Laboratory data

- RbBF4 (barite type): unit cell (lab-measured) a = 9.1 Å, b = 5.63 Å, c = 7.29 Å
- B (tetragonal): unit cell (lab-measured) a = 8.75 Å, c = 5.04 Å
- MnGa8S13 (orthorhombically distorted wurtzite superstructure, wurtzite-type subcell, not full supercell): unit cell (lab-measured) a = 3.74 Å, b = 6.37 Å, c = 6.02 Å
- Si (P63/mmc, δ (αLa type), metastable, recovered from high pressure, 298 K): unit cell (lab-measured) a = 3.8 Å, c = 6.28 Å